Values from experiment

- Ag (fcc, 293 to 313 K): linear thermal expansion coefficient (measured) 19.7 10⁻⁶/K
- Ho2O3 (293 K): linear thermal expansion coefficient (measured) 7.1 10⁻⁶/K
- Rh (83 to 273 K): linear thermal expansion coefficient (measured) 6.84 10⁻⁶/K
- Fe (Im-3m, α (bcc), 273 to 373 K): linear thermal expansion coefficient (measured) 12.5 10⁻⁶/K
- Zr (α, linear term of polynomial, at 0 C, along c, 273 K): linear thermal expansion coefficient (measured) 9.213 10⁻⁶/K
- Al4.48Si1.52O9.76 (mullite, undoped sinter-mullite, x = 0.24, along a, 573 to 1173 K): linear thermal expansion coefficient (measured) 3.9 10⁻⁶/K
- SiO2 (amorphous, vitreous silica, 400 K): linear thermal expansion coefficient (measured) 0.56 10⁻⁶/K
- BeO (mean from room temperature to between 1205 and 1580 C): linear thermal expansion coefficient (measured) 9.54 10⁻⁶/K